Experimental results

When Ca2B5SiO9(OH)5 (P21/c, at 589 nm, howlite, greatest principal value) is measured, the refractive index is 1.605. Researchers measured NaBr (long-wavelength limit, n infinity) and found that its refractive index is 1.613. When K2SeO4 (at 434 nm, orthorhombic, least principal value) is measured, the refractive index is 1.5478. When BeSO4(H2O)4 (at 486 nm, along c) is measured, the refractive index is 1.4367. When Y2S3 (at 589 nm, only one index listed) is measured, the refractive index is 2.61. When Li2S2O6(H2O)2 (at 589 nm, middle principal value, 298 K) is measured, the refractive index is 1.5602. When KCaAl3Si3O12(H2O)5 (at 589 nm, willhendersonite, natural, from Mayen, middle principal value) is measured, the refractive index is 1.511. When KH2PO4 (at 313.154 nm, in the basal plane, 298 K) is measured, the refractive index is 1.541.